Experimental results

formula	formation enthalpy (experimental) [kJ/mol]
LiNH2 (298 K)	-179.5
Ca2Pb (298 K)	-215.48
Co(NO3)2(H2O)3 (298 K)	-1325.9
Ga2S3 (F-43m)	-510
CoF2 (P42/mnm, rutile, 298 K)	-665
Ga(OH)3 (298 K)	-964.4
CoAl (cubic, 298 K)	-110.5
FeS2 (Pa-3, pyrite, 298 K)	-172